Reported measurements

formula	density (measured) [kg/m³]
Cu (273 K)	8941
CoCl2 (298 K)	3360